Cs2RhF6 (trigonal) | experimental | unit cell a = 6.2 Å, c = 5.01 Å
SrAl12O19 (300 K) | experimental | unit cell c = 21.778 Å
CoAsS (Pa-3, cobaltite) | experimental | unit cell a = 5.58 Å
PrIr4P9Ge3 (Im-3, filled skutterudite) | experimental | unit cell a = 8.2 Å
LaOF (powder, γ (tetragonal), 823 K) | experimental | unit cell a = 4.123 Å, c = 5.862 Å
NbOBr2 (NbOCl2 type) | experimental | unit cell a = 14.03 Å, b = 3.93 Å, c = 7.102 Å
NiNb2O6 (columbite) | experimental | unit cell a = 14.022 Å, b = 5.675 Å, c = 5.015 Å
Ta1.1Se2 (P-6m2, 2H(b), composition approximate) | experimental | unit cell a = 3.442 Å, c = 12.62 Å
RbSm(SO4)2(H2O)4 (powder, monoclinic) | experimental | unit cell a = 6.583 Å, b = 18.934 Å, c = 8.762 Å
Sr(Ca0.5U0.5)O3 (orthorhombic perovskite) | experimental | unit cell a = 6.06 Å, b = 8.46 Å, c = 5.93 Å
NiMn (P4/mmm, L10) | experimental | unit cell a = 3.67 Å, c = 3.55 Å
V (bcc) | experimental | unit cell a = 3.024 Å